{"formula": "Ta2O5 (film, assuming m* = 0.5 m0, thin WO2.9 interlayer, with W)", "source": "experimental", "Schottky barrier for electrons [eV]": 1.32}
{"formula": "ZnO (n-type, with Au, 300 K)", "source": "experimental", "Schottky barrier for electrons [eV]": 0.65}
{"formula": "Si (n-type, with W)", "source": "experimental", "Schottky barrier for electrons [eV]": 0.65}
{"formula": "MoS2 (12 nm thick flake, with Ni)", "source": "experimental", "Schottky barrier for electrons [eV]": 0.16}